## SiC (ceramic)
Experimental results
Vickers hardness: 2100 kgf/mm²

## C (Fd-3m, polycrystal, diamond, CVD diamond, binder-free)
Experimental results
Vickers hardness: 9000 kgf/mm²

## Mn (complex cubic)
Experimental results
Vickers hardness: 500 kgf/mm²

## TiC (film, CVD coating, 4-7 um thick)
Experimental results
Vickers hardness: 3500 kgf/mm²